Ga₄SnS₇ is known to have a band gap of about 3.1 eV. Sn (white) has a band gap of 0 eV. It is a metal. The valence and conduction bands of SiSn₂S₄ are separated by about 2.0 eV. With a band gap of 2.14 eV, Ga₂Sn₂S₅ is a semiconductor.